- (NH4)2Ni(SO4)2(H2O)6 (for Ni, 80 K): effective paramagnetic moment (experimental) 3.3 μB
- (NH4)3Co(NO2)6(H2O)2 (for Co): effective paramagnetic moment (experimental) 0.63 μB